By experiment, one obtains for KBa2InAs3 (orthorhombic) a unit cell of a = 10.129 Å, b = 25.208 Å, c = 13.884 Å.

By experiment, one obtains for SrAl12O19 (P63/mmc, magnetoplumbite) a unit cell of a = 5.567 Å, c = 22.002 Å.

By experiment, one obtains for FeWO4 a unit cell of c = 4.968 Å.

By experiment, one obtains for Ba(Er0.67W0.33)O3 (Fm-3m, (NH4)3FeF6 structure, ordered perovskite) a unit cell of a = 8.386 Å.

By experiment, one obtains for Cs2MnNiF6 (R-3m, powder, rhombohedral, R-3m) a unit cell of a = 6.209 Å, c = 29.99 Å.

By experiment, one obtains for V0.25Nb0.75C a unit cell of a = 4.367 Å.

Measurements on Cs2Ga3As5O18 (monoclinic) yield a unit cell of a = 27.036 Å, b = 5.107 Å, c = 12.511 Å.

By experiment, one obtains for KMnF3 (monoclinic perovskite, 78 K) a unit cell of a = 4.168 Å, b = 4.171 Å, c = 4.185 Å.

By experiment, one obtains for HoB6 (Pm-3m, simple cubic CsCl structure) a unit cell of a = 4.096 Å.

By experiment, one obtains for VOSO4(H2O)6 (stanleyite) a unit cell of a = 12.12 Å, b = 9.71 Å, c = 14.92 Å.

Measurements on K2NiF4 (powder, tetragonal) yield a unit cell of a = 4.006 Å, c = 13.076 Å.

Measurements on GdBr3(H2O)6 (monoclinic) yield a unit cell of a = 10.014 Å, b = 6.753 Å, c = 8.149 Å.

By experiment, one obtains for K0.51ZrSe2 a unit cell of a = 3.772 Å.

By experiment, one obtains for Rb4C60 (I4/mmm, bct) a unit cell of a = 11.962 Å, c = 11.022 Å.

Measurements on Pb2Sb2O7 (orthorhombic) yield a unit cell of a = 7.835 Å, b = 7.484 Å, c = 10.428 Å.

By experiment, one obtains for EuF3 (P-3c1, hexagonal LaF3 type, high-temperature modification) a unit cell of c = 7.26 Å.

Measurements on SrMnF6 (R-3m, powder, BaGeF6 type) yield a unit cell of a = 7.02 Å, c = 6.78 Å.

By experiment, one obtains for GdCrB4 (298 K) a unit cell of a = 5.953 Å.

By experiment, one obtains for Nb5Si3 (I4/mcm, β, W5Si3 type) a unit cell of a = 10 Å, c = 5.07 Å.

Measurements on BiB3O6 yield a unit cell of b = 4.995 Å.

Measurements on K2NaMoF6 (Fm-3m, powder, elpasolite) yield a unit cell of a = 8.5 Å.

By experiment, one obtains for BiSe (Fm-3m, halite, 298 K) a unit cell of a = 5.99 Å.

Measurements on O2 (α, below 23.9 K) yield a unit cell of a = 5.403 Å, b = 3.429 Å, c = 5.086 Å.

By experiment, one obtains for Nb3Ge (Pm-3n, A15, prepared from the melt, probably Ge-deficient) a unit cell of a = 5.17 Å.